## FeS2 (marcasite)
Measured results
unit cell: a = 4.441 Å, b = 5.425 Å, c = 3.387 Å

## Zr(SO4)2 (γ, orthorhombic)
Measured results
unit cell: a = 11.84 Å, b = 7.41 Å, c = 5.86 Å

## YCoB4 (298 K)
Measured results
unit cell: a = 5.878 Å, b = 11.48 Å, c = 3.41 Å

## InSb
Measured results
unit cell: a = 6.46 Å